{"formula": "Ni", "source": "lab-measured", "Poisson's ratio": 0.3}
{"formula": "ZrC", "source": "lab-measured", "Poisson's ratio": 0.191}
{"formula": "B", "source": "lab-measured", "Poisson's ratio": 0.21}
{"formula": "TiC0.96", "source": "lab-measured", "Poisson's ratio": 0.19}
{"formula": "Eu (bcc)", "source": "lab-measured", "Poisson's ratio": 0.167}
{"formula": "Ag (isotropic aggregate, 293 K)", "source": "lab-measured", "Poisson's ratio": 0.367}
{"formula": "TiC (film, typical coating value)", "source": "lab-measured", "Poisson's ratio": 0.17}
{"formula": "Be", "source": "lab-measured", "Poisson's ratio": 0.04}
{"formula": "Si (film, polysilicon)", "source": "lab-measured", "Poisson's ratio": 0.23}
{"formula": "Pt (polycrystal, commercial purity, 298 K)", "source": "lab-measured", "Poisson's ratio": 0.39}
{"formula": "Al2O3 (ceramic, corundum, 99.5% alumina substrate)", "source": "lab-measured", "Poisson's ratio": 0.22}
{"formula": "KMgF3 (Pm-3m, perovskite, Hill average of single-crystal constants, 293 K)", "source": "lab-measured", "Poisson's ratio": 0.233}